Experiment gives Al2O3 (R-3c, α (sapphire), high-temperature limit of fit, well above 200 K up to 374 K, along a) a linear thermal expansion coefficient of 6.2 10⁻⁶/K. Experiments find that ZnSe (273 K) has a linear thermal expansion coefficient of 7.1 10⁻⁶/K. Experiment gives Si3N4 (amorphous, film) a linear thermal expansion coefficient of 3.9 10⁻⁶/K. Experiment gives RbBr (Fm-3m, NaCl structure, 300 K) a linear thermal expansion coefficient of 39 10⁻⁶/K. Experiments find that Al2O3 (reference value, varies with processing and purity, 293 K) has a linear thermal expansion coefficient of 5.4 10⁻⁶/K. Experiment gives BaB2O4 (β, at 273 or 293 K, in the basal plane) a linear thermal expansion coefficient of 4 10⁻⁶/K. Experiments find that Ni (mean, from total elongation 0-1000 °C, 273 to 1273 K) has a linear thermal expansion coefficient of 17 10⁻⁶/K. Experiments find that Nd (14 K) has a linear thermal expansion coefficient of 3 10⁻⁶/K.